Measurements on Ga0.90Al0.10As (polycrystal, 1.3e+18 carriers per cm³, n-type, 300 K) yield an electron mass of 0.071 m_e.

Measurements on PbSe (longitudinal) yield an electron mass of 0.07 m_e.

Measurements on Cd2GeO4 (amorphous, film, degenerately doped, Drude analysis) yield an electron mass of 0.33 m_e.

Measurements on Si (rounded to two digits, transverse, 298 K) yield an electron mass of 0.19 m_e.

Measurements on Cu2O (Γ6+ conduction band) yield an electron mass of 0.99 m_e.

Measurements on HgTe yield an electron mass of 0.0244 m_e.

Measurements on SiC (15R, n-type, transverse, 298 K) yield an electron mass of 0.28 m_e.

Measurements on GaSb (band edge) yield an electron mass of 0.039 m_e.

By experiment, one obtains for PbSe (band edge, transverse, 4 K) an electron mass of 0.04 m_e.

By experiment, one obtains for AlAs ((100) minimum, longitudinal) an electron mass of 1.1 m_e.

By experiment, one obtains for Cd2SnO4 (film, 7e+20 carriers per cm³, degenerate n-type, sputtered, from real permittivity, 298 K) an electron mass of 0.36 m_e.

By experiment, one obtains for Bi0.886Sb0.114 (1.6e+12 carriers per cm³, n-type, maximum cyclotron mass in C3 plane, B parallel to C2) an electron mass of 0.043 m_e.

Measurements on PbTe (Fm-3m, rock-salt, band edge, L point, transverse) yield an electron mass of 0.024 m_e.

By experiment, one obtains for SiC (X-point minimum, n-type, photon energy 44.2 meV, longitudinal) an electron mass of 0.68 m_e.

Measurements on InSb (band edge) yield an electron mass of 0.013 m_e.

Measurements on SiC (alpha, 300 K) yield an electron mass of 0.6 m_e.